[measured] Al2O3 (polycrystal, polycrystalline fibre): density = 3.96 g/cm³
[measured] (NH4)2WS4 (Pnma): density = 2.71 g/cm³
[measured] Cu2MgSn3S8 (powder, cubic, calculated from X-ray cell): density = 4.49 g/cm³
[measured] NH4PH2O2 (orthorhombic, 298 K): density = 1.634 g/cm³
[measured] VN: density = 6 g/cm³
[measured] Th (α fcc): density = 11.72 g/cm³
[measured] Ru (rounded value, 298 K): density = 12.3 g/cm³
[measured] Na3AlF6 (P21/c, cryolite, calculated from X-ray cell): density = 2.963 g/cm³
[measured] CuFeS2 (I-42d, chalcopyrite, 298 K): density = 4.18 g/cm³
[measured] Mn3(PO4)B(OH)6 (seamanite): density = 3.13 g/cm³
[measured] MnSiO3 (rhodonite, synthetic crystals grown from SiO2 and MnCl2 melt): density = 3.68 g/cm³
[measured] Al3(UO2)(PO4)3(OH)2(H2O)13 (P21/c, moreauite, calculated from X-ray cell): density = 2.61 g/cm³
[measured] KNa2B3Si12O30 (poudretteite): density = 2.53 g/cm³
[measured] Ca3Al8((OH)3(PO4)4)2(H2O)15 (overite): density = 2.53 g/cm³
[measured] Al2O3 (α): density = 3.98 g/cm³
[measured] NaMn(H2O)2(BP2O8)(H2O) (hexagonal, calculated from X-ray cell): density = 2.57 g/cm³